Measured properties

- LiNbO3 (at 633 nm, r42, clamped (high frequency)): Pockels coefficient (measured) 28 pm/V
- SiO2 (at 550 nm, quartz, r41, 300 K): Pockels coefficient (measured) 0.2 pm/V
- GaAs (F-43m, at 1310 nm, zincblende, r41, clamped, from unclamped value and measured elastooptic p44, high-resistivity Cr-doped): Pockels coefficient (measured) -1.5 pm/V
- CdS (at 1150 nm, r13, unclamped): Pockels coefficient (measured) 3.1 pm/V
- KH2PO4 (at 546 nm, -42m, r63, unclamped): Pockels coefficient (measured) -10 pm/V
- LiNbO3 (R3c, r13): Pockels coefficient (measured) 10 pm/V
- Ba2NaNb5O15 (at 633 nm, r33, clamped): Pockels coefficient (measured) 29 pm/V
- KH2PO4 (tetragonal, point group -42m, r63, clamped, magnitude (sign negative)): Pockels coefficient (measured) 8.2 pm/V
- KH2PO4 (at 546 nm, tetragonal -42m, r63, unclamped): Pockels coefficient (measured) 10 pm/V
- KH2PO4 (tetragonal -42m, r41, unclamped (low frequency)): Pockels coefficient (measured) 8.8 pm/V
- RbTiOAsO4 (at 633 nm, r23): Pockels coefficient (measured) 18 pm/V
- CdS (at 1150 nm, wurtzite, r13, unclamped): Pockels coefficient (measured) 3.1 pm/V
- NH4H2PO4 (r63, unclamped (low frequency), 298 K): Pockels coefficient (measured) 8.5 pm/V
- KH2PO4 (r63, low frequency (unclamped)): Pockels coefficient (measured) -10 pm/V
- BaTiO3 (at 632.8 nm, r13, unclamped, 298 K): Pockels coefficient (measured) 8 pm/V
- K3Li2Nb5O15 (at 633 nm, tetragonal, r13, unclamped): Pockels coefficient (measured) 8.9 pm/V
- ZnO (at 630 nm, r13, clamped): Pockels coefficient (measured) 1.4 pm/V
- Ca2Nb2O7 (at 632.8 nm, r32, clamped, at 60 MHz, 298 K): Pockels coefficient (measured) 6.4 pm/V
- Gd2(MoO4)3 (r33, unclamped): Pockels coefficient (measured) 0.12 pm/V
- GaAs (F-43m, at 10600 nm, zincblende, r41, unclamped): Pockels coefficient (measured) 1.6 pm/V
- BaTiO3 (tetragonal perovskite, r51 = r42, unclamped): Pockels coefficient (measured) 1640 pm/V
- NH4H2AsO4 (at 550 nm, r41, unclamped): Pockels coefficient (measured) 34 pm/V
- BaTiO3 (tetragonal, r13, clamped, 293 K): Pockels coefficient (measured) 8 pm/V
- RbTiOPO4 (orthorhombic, r33, y-cut): Pockels coefficient (measured) 38 pm/V
- BaTiO3 (tetragonal, r42, unclamped, 293 K): Pockels coefficient (measured) 1640 pm/V
- ZnTe (at 3390 nm, r41, clamped): Pockels coefficient (measured) 3.2 pm/V
- LiTaO3 (at 633 nm, r13 (printed as r113), 298 K): Pockels coefficient (measured) 8 pm/V
- CuGaS2 (at 633 nm, tetragonal, r41, unclamped): Pockels coefficient (measured) 1.8 pm/V
- Ba0.8Na0.4Nb2O6 (at 633 nm, r33, unclamped): Pockels coefficient (measured) 62 pm/V
- KH2PO4 (at 633 nm, r63, at 9.17 GHz): Pockels coefficient (measured) 10 pm/V
- NaNO2 (at 546 nm, r42, unclamped): Pockels coefficient (measured) -3 pm/V
- GaAs (F-43m, at 1150 nm, zincblende, r41): Pockels coefficient (measured) 1.4 pm/V